Pt (mean over range, 273 to 373 K) by measurement -> heat capacity 26 J/(mol K)
Sr2TiO4 (298.16 K) by measurement -> heat capacity 144 J/(mol K)
Th (298 K) by measurement -> heat capacity 27 J/(mol K)
LiClO4 by measurement -> heat capacity 105 J/(mol K)
CuF2 (P21/c, monoclinic, 298 K) by measurement -> heat capacity 66 J/(mol K)
Sn by measurement -> heat capacity 25 J/(mol K)
PbS (galena) by measurement -> heat capacity 54 J/(mol K)
ZnWO4 (298 K) by measurement -> heat capacity 126 J/(mol K)